{"formula": "Dy2Co7B3 (at 8 T, 4.2 K)", "source": "experimental", "saturation moment per atom [μB]": 1.28}
{"formula": "Gd", "source": "experimental", "saturation moment per atom [μB]": 7.6}
{"formula": "CuFe2O4 (film, cubic spinel, as-sputtered in Ar, nanocrystalline, 298 K)", "source": "experimental", "saturation moment per atom [μB]": 0.3}
{"formula": "UGe2 (orthorhombic, ordered moment)", "source": "experimental", "saturation moment per atom [μB]": 0.493}
{"formula": "Co (Fm-3m, β)", "source": "experimental", "saturation moment per atom [μB]": 1.751}
{"formula": "Co2TiGa (Fm-3m, L2_1)", "source": "experimental", "saturation moment per atom [μB]": 0.188}
{"formula": "DyCo3B2 (in 1 T field, 5 K)", "source": "experimental", "saturation moment per atom [μB]": 1.27}
{"formula": "EuS (Fm-3m, NaCl type, 0 K)", "source": "experimental", "saturation moment per atom [μB]": 3.44}
{"formula": "Cr0.11Ti0.89O2 (film, anatase, as-grown insulating epitaxial film on LaAlO3(001), approximate, per Cr, in the basal plane, 298 K)", "source": "experimental", "saturation moment per atom [μB]": 0.022}
{"formula": "Fe0.74Al0.26 (extrapolated to 0 K)", "source": "experimental", "saturation moment per atom [μB]": 1.4}
{"formula": "Eu4Au (amorphous, splat-cooled foil, 4.2 K)", "source": "experimental", "saturation moment per atom [μB]": 5.12}
{"formula": "Sm3Fe5O12 (garnet, 0 K)", "source": "experimental", "saturation moment per atom [μB]": 0.271}
{"formula": "CoFe2O4 (0 K)", "source": "experimental", "saturation moment per atom [μB]": 0.529}
{"formula": "NpNi2 (Fd-3m)", "source": "experimental", "saturation moment per atom [μB]": 0.4}
{"formula": "LaFe5Al7 (iron magnetization per formula unit)", "source": "experimental", "saturation moment per atom [μB]": 0.415}
{"formula": "DyTiFe11 (4.2 K)", "source": "experimental", "saturation moment per atom [μB]": 0.7}